Measured properties

Task: give the experimental result for SrTiO3 (perovskite, reduced, oxygen-deficient; depends on carrier concentration).
Answer: superconducting temperature 0.28 K